Laboratory data

Y2.07Gd0.9Dy0.03Fe5O12 (polycrystal, garnet, 298 K) by measurement -> saturation magnetisation 0.122 T
Ni0.99Co0.01Mn0.02Fe1.9O4 (polycrystal, corrected to X-ray density, 298 K) by measurement -> saturation magnetisation 0.328 T
Y0.9Gd1.2Tm0.9Fe4.6Al0.1Ga0.3O12 (Ia-3d, film, garnet, 298 K) by measurement -> saturation magnetisation 0.0249 T
Fe (296 K) by measurement -> saturation magnetisation 2.161 T
Ni (purity above 98%) by measurement -> saturation magnetisation 0.61 T
Ni (287 K) by measurement -> saturation magnetisation 0.606 T
Mn2.77Ga (I4/mmm, film, D0_22, on SrTiO3 (001), 300 K) by measurement -> saturation magnetisation 0.396 T
Mn1.6Fe1.4O4 (88 K) by measurement -> saturation magnetisation 0.452 T
Ni0.2Co0.8 (hcp) by measurement -> saturation magnetisation 1.635 T
Fe3Se4 (monoclinic, NiAs type with ordered vacancies, 90 K) by measurement -> saturation magnetisation 0.101 T
Er2Tb1Al1.1Fe3.9O12 (Ia-3d, garnet) by measurement -> saturation magnetisation 0.0136 T
Fe by measurement -> saturation magnetisation 2.2 T
Fe3O4 (magnetite, 298 K) by measurement -> saturation magnetisation 0.61 T
LaFeO3 (weak ferromagnetism of canted antiferromagnet, along easy axis, along c, 298 K) by measurement -> saturation magnetisation 0.0083 T
Fe (approximate) by measurement -> saturation magnetisation 2.154 T
CoFe2O4 (298 K) by measurement -> saturation magnetisation 0.5 T
Fe14Pr2B (300 K) by measurement -> saturation magnetisation 1.59 T
Fe (purified, 0.05% impurities) by measurement -> saturation magnetisation 2.149 T
Fe2O3 (hematite (alpha), approximate, weak moment of canted antiferromagnet) by measurement -> saturation magnetisation 0.00314 T
Fe4N (Pm-3m, γ', 298 K) by measurement -> saturation magnetisation 1.8 T
Ni0.78Fe0.22 by measurement -> saturation magnetisation 1.08 T
Fe (commercial ingot, 99.95 wt% Fe, saturation flux density) by measurement -> saturation magnetisation 2.14 T
Y3Fe5O12 (Ia-3d, garnet, 0 K) by measurement -> saturation magnetisation 0.251 T
Fe (alpha (bcc), 99.99% purity, saturation induction, 298 K) by measurement -> saturation magnetisation 2.158 T
Fe by measurement -> saturation magnetisation 2.186 T
Co (hexagonal) by measurement -> saturation magnetisation 1.8 T
Co (literature value) by measurement -> saturation magnetisation 1.784 T
SrFe12O19 (magnetoplumbite) by measurement -> saturation magnetisation 0.461 T
Fe0.981W0.019 (6 wt% W, saturation induction) by measurement -> saturation magnetisation 2.1 T
Co (hcp) by measurement -> saturation magnetisation 1.817 T
CrO2 (approximate, magnetic recording material) by measurement -> saturation magnetisation 0.628 T
Fe80B14Si6 (amorphous, saturation induction) by measurement -> saturation magnetisation 1.5 T